Measured properties

Q: What density has been measured for CuCl2(H2O)2 (Pmna, eriochalcite)?
A: 2.516 g/cm³.